Laboratory data

## SiO2 (α-cristobalite, 298 K)
Measured results
unit cell: a = 4.971 Å, c = 6.918 Å

## NH4HgCl2(SCN)
Measured results
unit cell: a = 9.294 Å

## Ca10Mg2Al4Si9O34(OH)4 (S2_3 type)
Measured results
unit cell: a = 15.66 Å, c = 11.85 Å

## Pr2Ru2O7 (Fd-3m, pyrochlore)
Measured results
unit cell: a = 10.355 Å

## SnNbS3 (orthorhombic)
Measured results
unit cell: a = 39.78 Å

## USn0.4Ni4.6
Measured results
unit cell: a = 6.854 Å

## Ag (fcc)
Measured results
unit cell: a = 4.07 Å

## S (face-centred orthorhombic)
Measured results
unit cell: b = 12.92 Å

## Sr8Al5Ga11Si30 (Pm-3n, powder, type I clathrate, 298 K)
Measured results
unit cell: a = 10.479 Å

## La3S4
Measured results
unit cell: a = 8.73 Å

## PrSn3 (Pm-3m, ordered Cu3Au type)
Measured results
unit cell: a = 4.725 Å

## GaSb (300 K)
Measured results
unit cell: a = 6.096 Å